Q: What standard entropy has been measured for FeCl3 (trigonal)?
A: 142 J/(mol K).

Q: What standard entropy has been measured for Ce2O3 (298 K)?
A: 148 J/(mol K).

Q: What standard entropy has been measured for Al2(SO4)3(H2O)6 (298 K)?
A: 469 J/(mol K).

Task: give the experimental result for Ti10O19 (298 K).
Answer: standard entropy 504.09 J/(mol K)